Laboratory data

- S (above 100 C, for S): activation energy of diffusion (measured) 2 eV
- TaC (for C, 1973 to 2973 K): activation energy of diffusion (measured) 3.686 eV
- RbBr (150 C to melting point, for Kr): activation energy of diffusion (measured) 1.32 eV
- Si0.8Ge0.2 (for Sb): activation energy of diffusion (measured) 4.07 eV
- Cu (at 10% Sn in Cu, for Sn): activation energy of diffusion (measured) 1.7 eV
- Fe (for Fe): activation energy of diffusion (measured) 2.6 eV
- Si (Al-implanted, semicontinuous laser annealing, for Al): activation energy of diffusion (measured) 3.4 eV
- Si (intrinsic coefficient, during oxidizing anneal, for B, 1273 to 1473 K): activation energy of diffusion (measured) 3.02 eV
- NaCl (for Na, 913 to 1063 K): activation energy of diffusion (measured) 2.27 eV
- Al (for Al): activation energy of diffusion (measured) 1.3053 eV
- Ne (solid, for Ne): activation energy of diffusion (measured) 0.041 eV
- SiO2 (amorphous, film, thin gate oxide, for B): activation energy of diffusion (measured) 3.82 eV
- Ti (P63/mmc, α, for N, 1173 to 1773 K): activation energy of diffusion (measured) 1.9622 eV
- Si (intrinsic, low dopant concentration, for As): activation energy of diffusion (measured) 4.1 eV
- Si (fast component, for Pm, 1003 to 1543 K): activation energy of diffusion (measured) 0.13 eV
- Si (intrinsic, low impurity concentration, for As): activation energy of diffusion (measured) 4.1 eV
- Li (Im-3m, bcc, 6Li/7Li isotope tracer, for Li, 308 to 451 K): activation energy of diffusion (measured) 0.548 eV
- Al2O3 (ceramic, for Al, 1943 to 2178 K): activation energy of diffusion (measured) 4.95 eV
- Fe (α (bcc), ferromagnetic, for Fe): activation energy of diffusion (measured) 3 eV
- Au (vacancy mechanism, for He, 673 to 1183 K): activation energy of diffusion (measured) 1.7 eV
- Ge (interstitial diffusion, for Cu): activation energy of diffusion (measured) 0.33 eV
- GaAs (donor dopant, for Se): activation energy of diffusion (measured) 4.16 eV
- Fe (α (bcc), impurity diffusion, for C): activation energy of diffusion (measured) 0.83 eV
- Al (lattice self-diffusion, for Al): activation energy of diffusion (measured) 1.26 eV